Laboratory data

Q: What density has been measured for Bi0.95Yb0.05FeO3 (ceramic, rhombohedral perovskite, X-ray density, nominal composition)?
A: 8.34 g/cm³.

Task: give the experimental result for C (film, C60 fullerite, approximate).
Answer: density 1.7 g/cm³